Ti (polycrystal, β, for Ni, 1173 to 1523 K) by measurement -> activation energy of diffusion 29.6 kcal/mol
SiO2 (α-quartz, constant water content, for H) by measurement -> activation energy of diffusion 19.3 kcal/mol
U (Im-3m, γ, for Au) by measurement -> activation energy of diffusion 33.8 kcal/mol
Cu0.5Ni0.5 (interdiffusion, high temperatures, for Cu-Ni) by measurement -> activation energy of diffusion 62 kcal/mol
InAs (F-43m, zinc blende, for Sn, 873 to 1173 K) by measurement -> activation energy of diffusion 27 kcal/mol
V (bcc, high-temperature branch of curved Arrhenius plot, for V, 1629 to 2103 K) by measurement -> activation energy of diffusion 94.1 kcal/mol
PbSe (Fm-3m, rock-salt, for Pb, 673 to 1073 K) by measurement -> activation energy of diffusion 19.1 kcal/mol
Ag (for Zn) by measurement -> activation energy of diffusion 41.7 kcal/mol